Values from experiment

| compound | unit cell, lab-measured |
|---|---|
| Cs3GaAs2 (monoclinic) | a = 11.37 Å, b = 8.86 Å, c = 19.46 Å |
| AlN (P63mc, wurtzite) | a = 3.11 Å, c = 4.98 Å |
| Tl5Te3 (tetragonal) | a = 8.92 Å, c = 12.61 Å |
| Ag2CdSnS4 (orthorhombic) | a = 4.1 Å |
| Al2O3 (γ, spinel-related subcell) | a = 7.9 Å |
| Au2BaSnS4 (orthorhombic) | a = 10.98 Å, b = 11.09 Å, c = 6.65 Å |
| YTaO4 (powder, M') | a = 5.3 Å, b = 5.45 Å, c = 5.11 Å |
| Bi2Sr2CaCu2O8 (orthorhombic) | a = 5.4 Å, b = 5.41 Å |
| LaN (rock-salt) | a = 5.29 Å |
| AcOBr (P4/nmm, PbFCl type) | a = 4.29 Å, c = 7.42 Å |
| Bi3.78Ce1.25S8 | a = 16.55 Å, b = 4.05 Å, c = 21.52 Å |
| BaSnO3 (Pm-3m, powder, cubic perovskite) | a = 4.1 Å |
| Pu (γ, 483 K) | a = 3.16 Å, b = 5.77 Å, c = 10.16 Å |
| Cu3VS4 (H2_4 type) | a = 5.38 Å |
| LaHg2 (P6/mmm, AlB2 type, structure type tentative) | a = 4.95 Å, c = 3.63 Å |
| PoO2 (Fm-3m, fluorite type) | a = 5.64 Å |
| KH | a = 5.71 Å |
| LiCo0.3Ni0.35Mn0.35O2 (R-3m, powder, layered, synthesised at 800 C) | a = 2.86 Å, c = 14.22 Å |
| Cu2P2O7 (β, 373 K) | a = 6.83 Å, b = 8.12 Å, c = 4.58 Å |
| Yb2(SO4)3(H2O)8 | a = 13.42 Å, b = 6.64 Å, c = 18.11 Å |
| Rh(NH3)5Cl3 | a = 13.36 Å |
| MgCl2 (chloromagnesite, rhombohedral) | a = 3.63 Å, c = 17.8 Å |
| CrB2 (hexagonal) | a = 2.97 Å |
| NpO2F2 (R-3m) | a = 4.18 Å, c = 15.79 Å |
| Li5NpO6 (P3112, Li5ReO6 type) | a = 5.21 Å, c = 14.61 Å |
| La0.6Sr0.4Co0.2Fe0.6Mn0.2O2.92 (Pm-3m, cubic perovskite, reduced at 900 C in H2/Ar and quenched) | a = 3.88 Å |
| Ba3Gd4O9 | a = 6.16 Å, c = 25.51 Å |
| CeOs4As12 (Im-3, filled skutterudite) | a = 8.52 Å |
| BeB6 (P42/nnm, tetragonal) | a = 10.16 Å, c = 14.28 Å |
| Na2Al2Si3O10(H2O)2 (natrolite) | a = 18.29 Å, b = 18.64 Å, c = 6.59 Å |
| U3Rh3Sb4 (I-43d, Y3Au3Sb4 type) | a = 9.53 Å |
| Ta0.98W0.02Se2 (P-6m2, 4Ha) | a = 3.43 Å, c = 25.48 Å |